| Material | Band-gap energy (eV) |
|---|---|
| Tl4Sn5S12 | 1.51 |
| La(OH)SO4 | 5.18 |